Measured properties

Ni (at 632.8 nm, bulk) | lab-measured | refractive index 1.9
Na4Al3Si3O12Cl (at 406 nm, sodalite, natural, blue) | lab-measured | refractive index 1.5